Reported measurements

AgCl (at 3900 nm, 293 K) by measurement -> refractive index 2
Co3(AsO4)2(H2O)8 (at 589 nm, erythrite, least principal value) by measurement -> refractive index 1.63
SnO2 (at 589 nm, cassiterite, least principal value) by measurement -> refractive index 1.997
BaCa2Si3O9 (at 589 nm, walstromite, least principal value) by measurement -> refractive index 1.668
GaAs by measurement -> refractive index 3.491
Fe(SO4)(OH)(H2O)2 (at 589 nm, butlerite, artificial, middle principal value) by measurement -> refractive index 1.678
SiO2 (quartz, nominal value for 0.25-4.5 um passband) by measurement -> refractive index 1.5
LiInSe2 (at 10000 nm, as-grown crystal, n_Y, middle principal value) by measurement -> refractive index 2.2522
NaAl(SO4)2(H2O)12 (Pa-3, at 656 nm, soda alum) by measurement -> refractive index 1.4365
AgInTe2 (amorphous, film, at 650 nm) by measurement -> refractive index 3.3
Sr(NO3)2 (at 589 nm, 298 K) by measurement -> refractive index 1.588
Mg3(OH)4Si2O5 (at 589 nm, least principal value) by measurement -> refractive index 1.542
Mg3V6O13 (at 589 nm, greatest principal value) by measurement -> refractive index 2.56
CaAl2Si2O8 (at 589 nm, anorthite, average index) by measurement -> refractive index 1.59
P2O5 (amorphous) by measurement -> refractive index 1.55
Pb2Cu(AsO4)(CrO4)(OH) (P21/c, at 589 nm, fornacite, least principal value) by measurement -> refractive index 2.14